Reported measurements

Task: give the experimental result for Be3Al2(SiO3)6 (beryl, natural emerald, Cr impurity, Muzo).
Answer: birefringence 0.006

Task: give the experimental result for LiAlSi2O6 (spodumene, hiddenite gem variety).
Answer: birefringence 0.015